Si (high-temperature regime, for Ge, 1303 to 1575 K) by measurement -> diffusion prefactor D0 2500 cm²/s